Reported measurements

[experimental] Mg2SiO4 (forsterite, 298 K): formation enthalpy = -508.1 kcal/mol
[experimental] HgO (yellow, 298 K): formation enthalpy = -21.6 kcal/mol
[experimental] Cr(H2O)5(OH)3 (298 K): formation enthalpy = -586.7 kcal/mol
[experimental] CdSO4 (291 K): formation enthalpy = -222.22 kcal/mol
[experimental] BeCl2: formation enthalpy = -119 kcal/mol
[experimental] Ta2N (hexagonal L'3, 298 K): formation enthalpy = -64.7 kcal/mol
[experimental] Nd(NO3)3(H2O)6 (298 K): formation enthalpy = -728.39 kcal/mol
[experimental] Ag2C2: formation enthalpy = 83.6 kcal/mol
[experimental] Gd2O3: formation enthalpy = -434 kcal/mol
[experimental] Ce2O3 (298 K): formation enthalpy = -435.4 kcal/mol
[experimental] Hg2I2 (298 K): formation enthalpy = -28.88 kcal/mol
[experimental] RbOH (298 K): formation enthalpy = -101.3 kcal/mol